Measured properties

## BeF2 (α, 298 K)
Measured results
heat capacity: 51.8 J/(mol K)

## P4S10 (P-1, 298 K)
Measured results
heat capacity: 296 J/(mol K)

## MoBe12 (303.15 K)
Measured results
heat capacity: 222 J/(mol K)

## UAsSe (298 K)
Measured results
heat capacity: 83.5 J/(mol K)

## AgCN (298 K)
Measured results
heat capacity: 66.73 J/(mol K)

## K2CrO4 (298 K)
Measured results
heat capacity: 146 J/(mol K)

## W (mean over 0-100 C, 273 to 373 K)
Measured results
heat capacity: 26.2 J/(mol K)

## Re (mean over the range, 273 to 373 K)
Measured results
heat capacity: 25.7 J/(mol K)

## Fe (average value for solid)
Measured results
heat capacity: 25.1 J/(mol K)

## Tc
Measured results
heat capacity: 24.5 J/(mol K)

## Cr (300 K)
Measured results
heat capacity: 23.47 J/(mol K)

## Be
Measured results
heat capacity: 16.97 J/(mol K)